## Y (heat of vaporization at 25 C, 298 K)
Lab-measured results
cohesive energy: 93 kcal/mol

## K (sublimation enthalpy at 298 K, 298 K)
Lab-measured results
cohesive energy: 21.45 kcal/mol

## Mo (sublimation enthalpy at room temperature, 298 K)
Lab-measured results
cohesive energy: 147.4 kcal/mol

## Ca (enthalpy of atomization at 298.15 K, 298 K)
Lab-measured results
cohesive energy: 42.81 kcal/mol

## Na (enthalpy of atomisation at 298 K, 298 K)
Lab-measured results
cohesive energy: 25.85 kcal/mol

## CaF2
Lab-measured results
cohesive energy: 374 kcal/mol

## Sn (corrected to 0 K, 0 K)
Lab-measured results
cohesive energy: 76 kcal/mol

## V (sublimation enthalpy at 298 K, 298 K)
Lab-measured results
cohesive energy: 120 kcal/mol

## Y (sublimation enthalpy at 298 K, 298 K)
Lab-measured results
cohesive energy: 100 kcal/mol

## Pr (enthalpy of formation of gaseous atoms at 298 K, 298 K)
Lab-measured results
cohesive energy: 85 kcal/mol

## P (at 298.15 K or melting point, whichever is lower)
Lab-measured results
cohesive energy: 79.2 kcal/mol

## Li (enthalpy of atomisation at 0 K, 0 K)
Lab-measured results
cohesive energy: 38.05 kcal/mol

## NaCl
Lab-measured results
cohesive energy: 153 kcal/mol

## CsBr (298 K)
Lab-measured results
cohesive energy: 143.4 kcal/mol

## Te (heat of atomization at 300 K, 300 K)
Lab-measured results
cohesive energy: 46 kcal/mol

## Sm
Lab-measured results
cohesive energy: 50.2 kcal/mol

## Eu (bcc, enthalpy of vaporization of the solid at 298 K, 298 K)
Lab-measured results
cohesive energy: 41.9 kcal/mol

## GaAs (atomization energy per formula unit)
Lab-measured results
cohesive energy: 155.5 kcal/mol

## Eu (bcc, heat of sublimation at 25 C, 298 K)
Lab-measured results
cohesive energy: 41.9 kcal/mol

## Sm (atomization enthalpy at 298 K, 298 K)
Lab-measured results
cohesive energy: 49.4 kcal/mol

## Mo (heat of sublimation at 0 K, 0 K)
Lab-measured results
cohesive energy: 155 kcal/mol

## Na (heat of sublimation)
Lab-measured results
cohesive energy: 25.9 kcal/mol

## Rb (standard enthalpy of atomization at 298 K, 298 K)
Lab-measured results
cohesive energy: 20.51 kcal/mol

## Y
Lab-measured results
cohesive energy: 100.8 kcal/mol